Values from experiment

ZnSb | experimental | thermal conductivity 0.02 W/(cm K)
YAlO3 (orthorhombic perovskite, Nd-doped laser crystal) | experimental | thermal conductivity 0.11 W/(cm K)
SiC (P63mc, 6H, N-doped, 8e15 cm-3 nitrogen, in the basal plane, 300 K) | experimental | thermal conductivity 3.6 W/(cm K)
BeO | experimental | thermal conductivity 2.1945 W/(cm K)
Ge (solid at the melting point, 1233 K) | experimental | thermal conductivity 0.17 W/(cm K)
Os (hexagonal close packed, 298 K) | experimental | thermal conductivity 0.876 W/(cm K)
Ag (purity at least 99.9%, 70 K) | experimental | thermal conductivity 4.97 W/(cm K)
Al6Si2O13 (ceramic, mullite, commercial solid-state-reacted, coarse-grained, 373 K) | experimental | thermal conductivity 0.059 W/(cm K)
C (Fd-3m, diamond, type IIa, maximum, 83 K) | experimental | thermal conductivity 120 W/(cm K)
C (Fd-3m, diamond, type I, 273.2 K) | experimental | thermal conductivity 9.94 W/(cm K)
InP (F-43m, zincblende, 77 K) | experimental | thermal conductivity 5.3 W/(cm K)
Ti (purity at least 99.9%, 100 K) | experimental | thermal conductivity 0.312 W/(cm K)